Ca10(SiO4)0.27(PO4)5.46(SO4)0.27Cl2 (powder, hexagonal) was studied experimentally, and its unit cell equals a = 9.63 Å, c = 6.783 Å.
As measured, SmPo (Fm-3m, NaCl type, 298 K) is found to have a unit cell of a = 6.724 Å.
As measured, Bi2.2Sr2Ca0.8Cu2O8 (orthorhombic) is found to have a unit cell of a = 5.414 Å, b = 5.418 Å, c = 30.89 Å.
As measured, AgSbS2 (miargyrite) is found to have a unit cell of a = 12.86 Å, b = 4.411 Å, c = 13.22 Å.
As measured, K2Pt(OH)6 (J1_2 type) is found to have a unit cell of a = 6.41 Å, c = 12.85 Å.
ErBa2Cu3O7 (powder, fully oxidised, oxygen content 7.00 ± 0.04, 298 K) was studied experimentally, and its unit cell equals a = 3.816 Å, b = 3.88 Å, c = 11.672 Å.
As measured, NpF5 (I4/m, tetragonal) is found to have a unit cell of a = 6.53 Å, c = 4.45 Å.
Na3Sm2(BO3)3 (powder) was studied experimentally, and its unit cell equals a = 5.059 Å, b = 11.042 Å, c = 7.032 Å.
U (α, oC4, 298 K) was studied experimentally, and its unit cell equals a = 2.854 Å, b = 5.868 Å, c = 4.956 Å.
As measured, ZnS (α (hexagonal)) is found to have a unit cell of a = 3.814 Å, c = 6.257 Å.
RbI (Fm-3m, NaCl type) was studied experimentally, and its unit cell equals a = 7.346 Å.
As measured, Eu(Ti0.5Mo0.5)O4 (I41/a, scheelite) is found to have a unit cell of a = 5.145 Å, c = 11.288 Å.
Mn (I-43m, α (A12)) was studied experimentally, and its unit cell equals a = 8.865 Å.
MnFe0.2Ga1.8O4 (Fd-3m, spinel) was studied experimentally, and its unit cell equals a = 8.45 Å.
Pb10GeP4CrO24F2 (P63/m, powder, apatite, nominal composition) was studied experimentally, and its unit cell equals a = 10.08 Å, c = 7.4 Å.
As measured, K3Ca2(SO4)3F (Pn2_1a setting) is found to have a unit cell of a = 13.415 Å, c = 9.127 Å.
Cu2BaSnSe4 (orthorhombic) was studied experimentally, and its unit cell equals c = 6.753 Å.
As measured, CoCr2O4 (Fd-3m, spinel) is found to have a unit cell of a = 8.32 Å.
As measured, ReF6 (cubic, high-temperature form, above -3.45 C) is found to have a unit cell of a = 6.26 Å.
CoSn (hP6) was studied experimentally, and its unit cell equals a = 5.28 Å.
CaTaO2N (powder, orthorhombic perovskite) was studied experimentally, and its unit cell equals a = 5.619 Å, b = 7.893 Å, c = 5.549 Å.
LaNi4Al (P6/mmm, CaCu5 type) was studied experimentally, and its unit cell equals a = 5.066 Å, c = 4.07 Å.
Tl2GeS3 (triclinic, alternative triclinic cell setting) was studied experimentally, and its unit cell equals a = 8.06 Å, b = 12.7 Å, c = 6.76 Å.
As measured, Na2Si8O17(H2O)9 (octosilicate, synthetic) is found to have a unit cell of a = 7.345 Å.
WO3 (monoclinic, 298 K) was studied experimentally, and its unit cell equals a = 7.285 Å, b = 7.517 Å.
ScPdGe (P-62m, ZrNiAl type) was studied experimentally, and its unit cell equals a = 6.704 Å, c = 3.958 Å.
As measured, CuCo2S4 (Fd-3m, powder, carrollite) is found to have a unit cell of a = 9.478 Å.
As measured, Ag (fcc) is found to have a unit cell of a = 4.061 Å.
Fe2SiO4 (olivine, Pbnm setting, 298 K) was studied experimentally, and its unit cell equals a = 4.817 Å, b = 10.477 Å, c = 6.105 Å.
As measured, Na2Ca2(CO3)3 (shortite, orthorhombic) is found to have a unit cell of a = 4.961 Å, b = 11.03 Å, c = 7.12 Å.
Nb0.975O0.025 (oxygen dissolved in Nb wire) was studied experimentally, and its unit cell equals a = 3.31 Å.
As measured, BI3 (P63/m, BCl3 type) is found to have a unit cell of c = 7.544 Å.